- SrBr2: heat of fusion (measured) 2.5 kcal/mol
- TeCl4: heat of fusion (measured) 4.51 kcal/mol